Laboratory data

compound, source, pressure slope of the gap [meV/GPa]
"ZnO (P63mc, wurtzite, A valence band, 6 K)", experimental, 24.7
GaAs (conduction band edge shift under hydrostatic pressure), experimental, 110
"GaSb (F-43m, zincblende, 300 K)", experimental, 140
"GaSe (indirect band edge (absorption tail), optical absorption under pressure)", experimental, -65
"KBr (Fm-3m, NaCl structure, from shift of lowest exciton absorption peak, up to 3 kbar, UV absorption under pressure)", experimental, 180
"InP (direct gap, linear term of quadratic fit, photoluminescence, 10 K)", experimental, 83.2
"CdTe (direct gap, hydrostatic pressure)", experimental, 65
"C (Fd-3m, diamond, indirect gap)", experimental, 5
GaP (conduction minimum at X), experimental, -18
"As2Se3 (amorphous, film, absorption edge shift at 2.10 eV photon energy, optical absorption edge, 80 K)", experimental, -115
Si, experimental, -14.1
"ZnTe (direct gap, 0 to 6.6 GPa, optical absorption)", experimental, 95